Measured properties

[experimental] ZnTe (for Zn-Te): bond length = 2.637 Å
[experimental] NiF2 (P42/mnm, rutile, for Ni-F): bond length = 2.02 Å
[experimental] Pr (for Pr-Pr, 298 K): bond length = 3.63 Å
[experimental] SrSe (Fm-3m, NaCl type (B1), for Sr-Se): bond length = 3.116 Å
[experimental] As4S4 (C2/c, alacranite (beta, high-temperature form), typical intramolecular value, for As-S): bond length = 2.22 Å
[experimental] Pu (Fm-3m, fcc, for Pu-Pu): bond length = 3.279 Å
[experimental] K (bcc, for K-K, 293 K): bond length = 4.624 Å
[experimental] Na2O2 (for O-O): bond length = 1.49 Å
[experimental] CdSb (Pbca, for Sb-Sb): bond length = 2.81 Å
[experimental] PuAl4 (Imma, UAl4 type, orthorhombic, for Pu-Al): bond length = 3.01 Å
[experimental] Na2CuF4 (equatorial, for Cu-F): bond length = 1.91 Å
[experimental] PuSe (Fm-3m, NaCl type (B1), for Pu-Se): bond length = 2.9 Å
[experimental] Mg0.3Fe0.7SiO3 (clinohypersthene (clinopyroxene), mean of 6 bonds, M1 site, for (Mg,Fe)-O): bond length = 2.111 Å
[experimental] AlSb (for Al-Sb): bond length = 2.655 Å
[experimental] Po (R-3m, β-Po, stable above 327 K, for Po-Po): bond length = 3.37 Å
[experimental] Na3UF8 (for U-F): bond length = 2.21 Å
[experimental] PbAgAsS3 (marrite, shortest of three listed distances, for Ag-S): bond length = 2.47 Å
[experimental] KNO3 (R3m, III, metastable, quenched state, for K-O, 364 K): bond length = 2.87 Å
[experimental] SmPd2Si2 (I4/mmm, polycrystal, ThCr2Si2 type, for Sm-Si): bond length = 3.24 Å
[experimental] C (R-3m, rhombohedral graphite, within the layers, for C-C): bond length = 1.421 Å
[experimental] Dy7C2I12 (R-3, disordered interstitial C2 unit, for C-C, 293 K): bond length = 1.4996 Å
[experimental] ReB2 (for B-B): bond length = 1.821 Å
[experimental] YBa2Cu3O6.40 (P4/mmm, powder, tetragonal, Cu1-O4 bond, for Cu-O, 296 K): bond length = 1.797 Å
[experimental] LaC2 (I4/mmm, tetragonal, for C-C, 298 K): bond length = 1.3 Å
[experimental] Pd7P3 (R3, rhombohedral, for Pd-P): bond length = 2.18 Å
[experimental] Ag4P2S7 (C2/c, average in PS4 tetrahedron, for P-S): bond length = 2.05 Å
[experimental] CePt4Ge12 (Im-3, filled skutterudite, for Pt-Ge): bond length = 2.48 Å
[experimental] LiGaO2 (average of four bonds in experimental structure, for Ga-O): bond length = 1.839 Å
[experimental] AgI (P63mc, wurtzite, for Ag-I, 298 K): bond length = 2.78 Å
[experimental] CaPO3F(H2O)2 (P-1, for P-F): bond length = 1.583 Å
[experimental] V (cI2, for V-V, 298 K): bond length = 2.619 Å
[experimental] Sr (α, fcc, for Sr-Sr, 298 K): bond length = 4.302 Å